- NH4Cl (Pm-3m, CsCl type, 298 K): standard entropy (experimental) 95 J/(mol K)